Zn0.76Cd0.24Se (film, pseudomorphic, strained ZnCdSe well; approximate, with ZnSe, ZnSe's edge is higher) | measured | size of the conduction band offset 180 meV
InAs (approximate, in type-II superlattice, with GaSb, 77 K) | measured | size of the conduction band offset 930 meV